Reported measurements

[experimental] Ni (approximate value): Young's modulus = 210 GPa